Laboratory data

- DyGa (CrB type): unit cell (measured) a = 4.3 Å
- Mn3Zn2O8 (ordered spinel): unit cell (measured) a = 8.22 Å
- TlPb4Sb7As2S18 (boscardinite): unit cell (measured) c = 22.5 Å
- Pa (body-centered tetragonal): unit cell (measured) a = 3.92 Å, c = 3.24 Å
- Mg1.2Fe1.6Ti0.2O4 (Fd-3m, polycrystal, spinel, quenched from 900 C): unit cell (measured) a = 8.39 Å
- MgFe2O4 (Fd-3m, H1_1 (spinel type)): unit cell (measured) a = 8.38 Å
- Y2Co14B: unit cell (measured) a = 8.58 Å, c = 11.71 Å
- P4W16O56: unit cell (measured) a = 5.29 Å, b = 6.55 Å, c = 29.7 Å